Reported measurements

According to lab measurements, CaWO4 has a melting point of 1560 °C.

In the laboratory, NbBr5 shows a melting point of 255 °C.